Experimental results

formula & method & Schottky barrier for electrons [eV] \\
\hline
SiO2 (amorphous, film, metal Fermi level to SiO2 conduction band edge, with Al) & experiment & 3.2 \\
Al0.15Ga0.85N (film, 1e+17 carriers per cm³, n-type, MOVPE epilayer, with Ti) & experiment & 1.1 \\
ZnS (n-type, with Ag, 300 K) & experiment & 1.6 \\
CdTe (vacuum cleaved, with Ag, 300 K) & experiment & 0.66 \\
Ge (n-type; average where reported values spread, with Pb, 300 K) & experiment & 0.38 \\
SiC (n-type, highest reported value, with Ti, 300 K) & experiment & 1.1 \\
Si ((111) face, n-type Si, type B epitaxial NiSi2 (rotated 180 deg about normal), with NiSi2) & experiment & 0.79 \\
SiC (P63mc, 4H, effective barrier, inhomogeneous contact, annealed at 500 C, with Mo, 298 to 498 K) & experiment & 0.9 \\
GaAs (after 350-450 C anneal, reacted interface, with Au) & experiment & 0.5 \\
CdTe (film, n-type, (100) epitaxial layer, ideality factor 1.0-1.1, with Au) & experiment & 0.74 \\
GaN (n-type, Pt/Ru bilayer contact, with Ru) & experiment & 1 \\
Si ((111) face, clean cleaved surface, with Co) & experiment & 0.81 \\
GaAs (vacuum-cleaved surface, with Ag, 298 K) & experiment & 0.88 \\
CdS (in air, with Rh) & experiment & 1 \\
Si (n-type Si, with Hf) & experiment & 0.58 \\
GaAs (approximate, contact not annealed, with Al) & experiment & 0.7 \\